Experimental results

Q: What extinction coefficient has been measured for Si (at 632.8 nm)?
A: 0.017.

Q: What extinction coefficient has been measured for InP (at 317.9 nm, 300 K)?
A: 1.8.

Q: What extinction coefficient has been measured for Se (amorphous, at 398.1 nm, glassy)?
A: 1.2.

Task: give the experimental result for Ag (at 400 nm, 298 K).
Answer: extinction coefficient 2.1

Q: What extinction coefficient has been measured for Au (at 3140 nm)?
A: 19.

Q: What extinction coefficient has been measured for Pt (at 589 nm)?
A: 4.3.

Task: give the experimental result for W (film, at 550 nm, indicative, varies with preparation).
Answer: extinction coefficient 2.5

Q: What extinction coefficient has been measured for Au (film, at 450 nm, thin film deposited in vacuum)?
A: 1.9.

Q: What extinction coefficient has been measured for Rh (at 619.9 nm)?
A: 5.5.

Task: give the experimental result for SiO (at 488 nm).
Answer: extinction coefficient 0.05

Q: What extinction coefficient has been measured for Zn (at 505 nm, in the basal plane)?
A: 3.8.

Task: give the experimental result for Ag (at 10000 nm, 293 K).
Answer: extinction coefficient 72

Task: give the experimental result for Cr (at 400 nm, 298 K).
Answer: extinction coefficient 2.8

Q: What extinction coefficient has been measured for W (at 10600 nm, 298 K)?
A: 44.

Q: What extinction coefficient has been measured for Cr (film, at 550 nm, indicative, varies with preparation)?
A: 4.4.

Q: What extinction coefficient has been measured for TiN0.6C0.4 (at 400 nm)?
A: 1.6.

Q: What extinction coefficient has been measured for Al (at 620 nm)?
A: 7.5.

Task: give the experimental result for GaSb (at 826.6 nm, 300 K).
Answer: extinction coefficient 0.34

Task: give the experimental result for VO2 (film, at 1500 nm, monoclinic, semiconducting phase, CVD at 525 °C, 0.6 L/min O2, 298 K).
Answer: extinction coefficient 0.82

Task: give the experimental result for CaF2 (at 60 nm).
Answer: extinction coefficient 0.34

Q: What extinction coefficient has been measured for Na (at 589.3 nm)?
A: 2.6.

Task: give the experimental result for NbSi2 (P6222, at 590.4 nm, C40, along c).
Answer: extinction coefficient 2.8

Q: What extinction coefficient has been measured for Na (at 2250 nm, bulk, measured behind NaCl)?
A: 12.

Q: What extinction coefficient has been measured for Ge (at 200000 nm)?
A: 0.0011.

Q: What extinction coefficient has been measured for Ag (at 316 nm, bulk sample, 298 K)?
A: 0.43.

Task: give the experimental result for InAs (at 248 nm).
Answer: extinction coefficient 2.9

Q: What extinction coefficient has been measured for Pu (at 546.1 nm, δ)?
A: 3.6.

Task: give the experimental result for Zn (at 265 nm, along c).
Answer: extinction coefficient 1.6

Task: give the experimental result for Nd (film, at 600 nm, evaporated).
Answer: extinction coefficient 1.4

Task: give the experimental result for Fe2O3 (at 500 nm, α).
Answer: extinction coefficient 0.95

Task: give the experimental result for Au (at 600 nm, bulk metal).
Answer: extinction coefficient 3

Task: give the experimental result for Al (at 633 nm).
Answer: extinction coefficient 7.7